Experimental results

Ca8Na2P4S2O24F2 (apatite) | lab-measured | unit cell a = 9.52 Å, c = 6.9 Å
GeI2 (P-3m1, CdI2 type) | lab-measured | unit cell c = 6.833 Å